{"formula": "Mg2GeO4 (olivine, 298 K)", "source": "measured", "elastic constant C22 [GPa]": 187}
{"formula": "FeSO4(H2O)7 (monoclinic, unique axis along z)", "source": "measured", "elastic constant C22 [GPa]": 36}